Experimental results

## PbCuVO4OH (β-mottramite)
Measured results
unit cell: a = 7.56 Å, b = 9.56 Å, c = 5.87 Å

## NaTlF4 (fluorite type)
Measured results
unit cell: a = 5.447 Å

## Mo2S3 (monoclinic)
Measured results
unit cell: a = 6.092 Å, b = 3.208 Å, c = 8.633 Å

## AgPbSb3S6 (andorite VI (senandorite), orthorhombic)
Measured results
unit cell: b = 19.18 Å

## Nd2(WO4)3 (monoclinic, 298 K)
Measured results
unit cell: a = 7.753 Å, b = 11.602 Å, c = 11.538 Å

## Sm9.33(SiO4)6O2 (P63/m, powder, apatite)
Measured results
unit cell: a = 9.493 Å, c = 6.946 Å

## SiC (R3m, 21R)
Measured results
unit cell: a = 3.073 Å, c = 52.78 Å

## GdP
Measured results
unit cell: a = 5.729 Å

## Tm2Fe17N3
Measured results
unit cell: a = 8.58 Å, c = 8.47 Å

## Sr0.08WO3 (hexagonal)
Measured results
unit cell: a = 7.414 Å, c = 7.569 Å

## HgCr2S4 (Fd-3m, spinel)
Measured results
unit cell: a = 10.235 Å

## CsCl (Pm-3m, B2 (CsCl type))
Measured results
unit cell: a = 4.112 Å

## Ba2YCu3O7 (powder, orthorhombic)
Measured results
unit cell: a = 3.817 Å, b = 3.882 Å, c = 11.671 Å

## La (Fm-3m, ccp, 566 K)
Measured results
unit cell: a = 5.314 Å

## V (bcc)
Measured results
unit cell: a = 3.036 Å

## KAlSi3O8 (microcline)
Measured results
unit cell: a = 8.58 Å, b = 12.97 Å, c = 7.22 Å

## NaBaPO4 (NaBaPO4 type)
Measured results
unit cell: a = 9.78 Å, c = 8.29 Å

## Fe2Ta (P63/mmc, C14, 298 K)
Measured results
unit cell: a = 4.827 Å, c = 7.838 Å

## KCoO2 (powder, β)
Measured results
unit cell: a = 5.72 Å, c = 7.4 Å

## CuBiS2 (emplectite)
Measured results
unit cell: b = 3.898 Å

## La2Te3 (I-43d, Th3P4-defect structure)
Measured results
unit cell: a = 9.627 Å

## NbFe2 (P63/mmc, MgZn2 type (C14))
Measured results
unit cell: a = 4.82 Å, c = 7.87 Å

## CsAl(MoO4)2 (P-3m1)
Measured results
unit cell: a = 5.551 Å, c = 8.037 Å

## Ca2B6O11(H2O)5 (colemanite)
Measured results
unit cell: a = 8.74 Å, b = 11.26 Å, c = 6.1 Å

## Pb4Na(PO4)3 (apatite)
Measured results
unit cell: a = 9.71 Å, c = 7.18 Å

## MgC2 (I4/mmm, CaC2 type)
Measured results
unit cell: c = 5.03 Å

## MnO2 (P42/mnm, rutile (β), 298 K)
Measured results
unit cell: c = 2.878 Å

## (NH4)3Cr3(NCS)12(NH3)6(H2O)2 (Im-3m)
Measured results
unit cell: a = 13.25 Å

## CeSb0.70Te0.28 (Fm-3m, rocksalt)
Measured results
unit cell: a = 6.41 Å

## KVO3 (powder, orthorhombic)
Measured results
unit cell: a = 5.7 Å, b = 10.82 Å, c = 5.22 Å

## K2B5O8(OH)(H2O)2
Measured results
unit cell: a = 12.566 Å, b = 6.671 Å, c = 11.587 Å

## OsS2 (Pa-3, pyrite)
Measured results
unit cell: a = 5.619 Å